Reported measurements

In the laboratory, K2Bi8Se13 (β, 298 K) shows a band gap of 0.59 eV.
According to lab measurements, GaSb (F-43m, sphalerite, direct, 298 K) has a band gap of 0.73 eV.
According to lab measurements, Ag2S (α, indirect, optical absorption, 300 K) has a band gap of 0.85 eV.
In the laboratory, InAs (F-43m, zincblende, direct) shows a band gap of 0.4 eV.
In the laboratory, PbI2 (2H, series limit of Wannier exciton lines, optical absorption) shows a band gap of 2.55 eV.
In the laboratory, P (phosphorene (black phosphorus), bulk, approximate) shows a band gap of 0.3 eV.
According to lab measurements, InSb (at 0 or 4 K, 4 K) has a band gap of 0.2 eV.
In the laboratory, CuInS2 shows a band gap of 1.56 eV.
According to lab measurements, Cd0.85Zn0.15Te (F-43m, zincblende, direct, 300 K) has a band gap of 1.6 eV.
According to lab measurements, KCl (Fm-3m, NaCl structure, approximate value) has a band gap of 8.5 eV.
According to lab measurements, K2Bi8Se13 has a band gap of 0.76 eV.
In the laboratory, SrBi2Ta2O9 (film) shows a band gap of 4.2 eV.
In the laboratory, Cd0.9Zn0.1Te (F-43m, zincblende) shows a band gap of 1.57 eV.
According to lab measurements, Ag2S (P21/c, α, monoclinic, approximate value, 298 K) has a band gap of 1.1 eV.
According to lab measurements, CuInSe2 (film, absorber layer in solar cell, quantum efficiency, 298 K) has a band gap of 0.98 eV.
According to lab measurements, GaAs (approximate, band-edge transition, 11 K) has a band gap of 1.51 eV.
In the laboratory, PbSe (Fm-3m, halite, 0 K) shows a band gap of 0.16 eV.
According to lab measurements, AlSb (cubic, indirect (X), fit extrapolated to 0 K, 0 K) has a band gap of 1.69 eV.
According to lab measurements, ReSi1.75 (triclinic, indirect, 300 K) has a band gap of 0.15 eV.
In the laboratory, ReSi2 (approximate value) shows a band gap of 0.2 eV.
In the laboratory, SnS2 (2H, indirect) shows a band gap of 2.2 eV.
In the laboratory, Sb2Te3 (R-3m, indirect, p-type, corrected for free-carrier absorption, optical absorption, 300 K) shows a band gap of 0.21 eV.
According to lab measurements, In0.52Al0.48As has a band gap of 1.45 eV.
In the laboratory, InN (P63mc, wurtzite, 300 K) shows a band gap of 0.65 eV.
In the laboratory, CuGaSe2 (film, solar cell absorber, spectral response cutoff) shows a band gap of 1.68 eV.
In the laboratory, Rb4CuSb2Cl12 shows a band gap of 0.9 eV.
In the laboratory, Bi4Ti3O12 shows a band gap of 3.1 eV.
According to lab measurements, CdS (P63mc, wurtzite, low temperature, transmission and reflectivity) has a band gap of 2.58 eV.
According to lab measurements, W0.006V0.994O2 (low-temperature insulating phase, approximate, low-temperature end of measured range below 323 K transition, tunnelling spectroscopy) has a band gap of 0.7 eV.
In the laboratory, SiC (hexagonal, indirect, optical absorption, 300 K) shows a band gap of 2.86 eV.
In the laboratory, LaCoO3 (perovskite) shows a band gap of 0.3 eV.
According to lab measurements, Tb2SnSe5 has a band gap of 1.72 eV.